Laboratory data

[experimental] GaAs (n-type, cleaned in sealed N2 ambient, with Ni): Schottky barrier for electrons = 0.57 eV
[experimental] Si ((111) face, n-type, epitaxial type-B orientation, with CoSi2): Schottky barrier for electrons = 0.64 eV
[experimental] SiO2 (amorphous, film, with Au): Schottky barrier for electrons = 4 eV
[experimental] SiC (4H, with Ni): Schottky barrier for electrons = 1.6 eV
[experimental] GaAs (film, (100) face, undoped MBE film, Ga-rich (4x6) surface, with Ag): Schottky barrier for electrons = 0.97 eV
[experimental] SiC (P63mc, 6H, n-type, contact annealed 60 min at 700 C, with Ti): Schottky barrier for electrons = 1.04 eV
[experimental] Si (codeposited bcc alloy film contact, stable on annealing to near 500 C, approximate, with Ti0.8W0.2): Schottky barrier for electrons = 0.53 eV
[experimental] Si ((100) face, n-type, with Pd2Si): Schottky barrier for electrons = 0.74 eV
[experimental] SiO2 (amorphous, film, effective barrier, wet thermal oxide, no post-metal anneal, before irradiation, with Al): Schottky barrier for electrons = 3 eV
[experimental] SiC (P63mc, film, 1e+16 carriers per cm³, 6H, n-type (N-doped), Si face, carriers = Nd-Na, with Au): Schottky barrier for electrons = 1.4 eV
[experimental] SiO2 (amorphous, film, with Al): Schottky barrier for electrons = 3.2 eV
[experimental] Si (n-type, highest reported value, with Mn11Si19): Schottky barrier for electrons = 0.72 eV
[experimental] In0.1Ga0.9N (film, 6e+17 carriers per cm³, n-type, Ir/Au bilayer contact, annealed at 300 C, with Ir): Schottky barrier for electrons = 0.74 eV
[experimental] Al2O3 (film, 2.5 nm thermally grown AlOx tunnel barrier, with Al, 77 K): Schottky barrier for electrons = 2.05 eV
[experimental] Si ((111) face, n-type Si, type B epitaxial silicide, with CoSi2): Schottky barrier for electrons = 0.69 eV
[experimental] SiC (P63mc, 6H, n-type, terraced surface, with Au): Schottky barrier for electrons = 1.45 eV
[experimental] GaAs (amorphous Ni-Ta alloy film contact, stable to 350 C, with Ni60Ta40): Schottky barrier for electrons = 0.84 eV
[experimental] InP (n-type, with Ag, 300 K): Schottky barrier for electrons = 0.54 eV
[experimental] GaAs ((100) face, clean surface with added As, with Ag): Schottky barrier for electrons = 0.6 eV
[experimental] AlN (film, apparent barrier, ideality factor 2.2, inhomogeneous interface, 2 nm GaN cap, Si-doped, with Pt, 473 K): Schottky barrier for electrons = 1.6 eV
[experimental] GaAs ((100) face, n-type, Ga-rich surface before in situ Sb deposition, no interlayer, with Sb): Schottky barrier for electrons = 0.8 eV
[experimental] Ge (n-type, with Co, 300 K): Schottky barrier for electrons = 0.5 eV
[experimental] GaN (film, Si-doped, MBE, in situ contact, ideality factor 1.6, with Pd): Schottky barrier for electrons = 0.75 eV
[experimental] In0.46Ga0.54P (film, zero bias, extrapolated to 0 K, interface layer present, with In, 0 K): Schottky barrier for electrons = 0.86 eV
[experimental] Al2O3 (film, with Al): Schottky barrier for electrons = 2.9 eV
[experimental] GaAs (contact annealed at 200-300 C, interdiffused, with Au): Schottky barrier for electrons = 0.7 eV
[experimental] In0.1Ga0.9N (film, 6e+17 carriers per cm³, n-type, Ir/Au bilayer contact, annealed at 400 C, with Ir): Schottky barrier for electrons = 0.96 eV
[experimental] GaAs ((100) face, n-type, 1-2e17 cm-3, before annealing, with Pt): Schottky barrier for electrons = 0.65 eV
[experimental] GaAs (n-type, highest reported value, with Cu, 300 K): Schottky barrier for electrons = 1.08 eV
[experimental] SiC (P63mc, 1.7e+17 carriers per cm³, 4H, n-type, unannealed contact, ideality factor 1.06, with Ti): Schottky barrier for electrons = 0.62 eV
[experimental] GaAs (film, (001) face, 2e+17 carriers per cm³, n-type, (4x6) Ga-rich surface, 4x6 interfacial superstructure, with Al): Schottky barrier for electrons = 0.79 eV
[experimental] SiC (P63mc, (0001) face, 4H, n-type, as-deposited contact, ideality factor 1.35, with Pd): Schottky barrier for electrons = 0.71 eV